Reported measurements

In the laboratory, ZrCl4 (ZrCl4 type, shortest of the inequivalent bonds, for Zr-Cl) shows a bond length of 2.3 Å. According to lab measurements, Ne (Fm-3m, fcc, for Ne-Ne) has a bond length of 3.1 Å. In the laboratory, C (P63/mmc, graphite, α, hexagonal A9, for C-C, 293 K) shows a bond length of 1.4 Å. According to lab measurements, CsI (bcc, for Cs-I) has a bond length of 4 Å. In the laboratory, SiO2 (Cc, α-tridymite, Si1 site, mean over SiO4 tetrahedron, for Si-O) shows a bond length of 1.6 Å. According to lab measurements, NbS3 (P-1, type I, triclinic, shortest Nb-S distance, Nb II-S(1), for Nb-S) has a bond length of 2.4 Å. According to lab measurements, LiNbF6 (for Nb-F) has a bond length of 1.9 Å. In the laboratory, Mg2SiO4 (Pnma, forsterite, Mg(2)-O(3) bond, shorter pair, for Mg-O, 1323 K) shows a bond length of 2.1 Å. In the laboratory, CuS (P63/mmc, covellite, Cu(1)-S(1), triangular site, for Cu-S) shows a bond length of 2.2 Å. In the laboratory, K2NiF4 (I4/mmm, K2NiF4 type, for Ni-F) shows a bond length of 2 Å. According to lab measurements, VOSO4(H2O)5 (short vanadyl V=O bond, for V-O) has a bond length of 1.6 Å. According to lab measurements, MgBr2 (CdX2 type (layered), for Mg-Br) has a bond length of 2.7 Å.